Values from experiment

Rh (3d3/2, for Rh) | experimental | core-level binding energy 312 eV
CsBr (4d3/2, for Cs) | experimental | core-level binding energy 77.2 eV
BiFeO3 (film, 2p3/2, fitted Fe3+ component, for Fe, 298 K) | experimental | core-level binding energy 711.44 eV
Cr (2s, for Cr) | experimental | core-level binding energy 696 eV